As measured, Bi2Te3 (C33, for Ag, along c, 543 to 813 K) is found to have a diffusion prefactor D0 of 0.0051 cm²/s. V (bcc, small H concentration, for H) was studied experimentally, and its diffusion prefactor D0 equals 0.00031 cm²/s. As measured, Li (for Pb, 401 to 443 K) is found to have a diffusion prefactor D0 of 16000 cm²/s. As measured, Si (for Li) is found to have a diffusion prefactor D0 of 0.0023 cm²/s. As measured, Nb5Ge3 (polycrystal, interdiffusion, for Ge, 1243 to 1723 K) is found to have a diffusion prefactor D0 of 0.628 cm²/s. As measured, Ni (below the Curie point, best fit to collected data, for H) is found to have a diffusion prefactor D0 of 0.00476 cm²/s. Ti (α, for H, 293 to 500 K) was studied experimentally, and its diffusion prefactor D0 equals 2.8e-05 cm²/s. As measured, Ni (low hydrogen concentration, for H, 273 to 631 K) is found to have a diffusion prefactor D0 of 0.0048 cm²/s.